Values from experiment

Researchers measured CuSeO3 and found that its unit cell is a = 5.954 Å, b = 7.006 Å, c = 12.232 Å.
Researchers measured NaInP2O7 (NaFeP2O7 (II) type) and found that its unit cell is a = 7.486 Å, b = 8.182 Å, c = 9.823 Å.
Researchers measured Ag7In7Sn10S34 (polycrystal, cubic) and found that its unit cell is a = 10.738 Å.
Researchers measured AlNi (near-equiatomic, about 50.4 at.% Al, 298 K) and found that its unit cell is a = 2.887 Å.
When CsMnF4(H2O)2 (C2/c setting, 298 K) is measured, the unit cell is a = 11.907 Å, b = 6.597 Å, c = 9.316 Å.
When LaGaO3 (R-3c, high-temperature, LaAlO3 type, high-temperature phase, hexagonal axes) is measured, the unit cell is a = 5.579 Å, c = 13.54 Å.
Researchers measured CsCl (cF8) and found that its unit cell is a = 7.02 Å.
Researchers measured KCl and found that its unit cell is a = 6.277 Å.
Researchers measured N (hexagonal) and found that its unit cell is a = 4.04 Å, c = 6.6 Å.
Researchers measured Rb3ZrF7 (Fm-3m, cubic) and found that its unit cell is a = 9.31 Å.
Researchers measured Y3Ba5Cu8O18 and found that its unit cell is a = 3.888 Å, b = 3.823 Å, c = 31.013 Å.
When Na2KC60 (powder, fcc) is measured, the unit cell is a = 14.12 Å.